Q: What formation enthalpy has been measured for B2S3 (amorphous, vitreous, 298 K)?
A: -241 kJ/mol.

Q: What formation enthalpy has been measured for GeO2 (298 K)?
A: -580 kJ/mol.

Task: give the experimental result for Ca3P2 (298 K).
Answer: formation enthalpy -506 kJ/mol

Task: give the experimental result for Ca2Al2(OH)10(H2O)2.5 (AFm, 298 K).
Answer: formation enthalpy -5280 kJ/mol

Q: What formation enthalpy has been measured for NaClO4?
A: -386 kJ/mol.

Q: What formation enthalpy has been measured for Cu6Sn5 (η, nominal composition Cu0.548Sn0.452, 298 K)?
A: -67 kJ/mol.

Q: What formation enthalpy has been measured for PCl5 (tetragonal, 298 K)?
A: -444 kJ/mol.

Q: What formation enthalpy has been measured for ErOCl (298 K)?
A: -991 kJ/mol.

Q: What formation enthalpy has been measured for KClO3 (monoclinic)?
A: -399 kJ/mol.

Task: give the experimental result for Ba(NO2)2(H2O) (298.15 K).
Answer: formation enthalpy -1060 kJ/mol

Q: What formation enthalpy has been measured for UP2O7 (α, 298 K)?
A: -2850 kJ/mol.

Q: What formation enthalpy has been measured for HgS (black, 298 K)?
A: -54 kJ/mol.

Task: give the experimental result for Hg2I2 (I4/mmm, D3_1 type, 298.15 K).
Answer: formation enthalpy -119 kJ/mol

Q: What formation enthalpy has been measured for CdTe (293 K)?
A: -102 kJ/mol.

Q: What formation enthalpy has been measured for Nd6WO12?
A: -6470 kJ/mol.

Task: give the experimental result for KClO3 (298 K).
Answer: formation enthalpy -391 kJ/mol

Q: What formation enthalpy has been measured for TiN (fcc, 298 K)?
A: -337 kJ/mol.

Q: What formation enthalpy has been measured for Fe2P (298 K)?
A: -160 kJ/mol.

Task: give the experimental result for NbO.
Answer: formation enthalpy -407 kJ/mol

Task: give the experimental result for KClO3 (298 K).
Answer: formation enthalpy -398 kJ/mol

Task: give the experimental result for CrF3 (R-3c, 298 K).
Answer: formation enthalpy -1170 kJ/mol

Q: What formation enthalpy has been measured for Na2MoO4(H2O)2 (298 K)?
A: -2130 kJ/mol.

Q: What formation enthalpy has been measured for TiN (298.15 K)?
A: -338 kJ/mol.

Q: What formation enthalpy has been measured for AlN (298 K)?
A: -319 kJ/mol.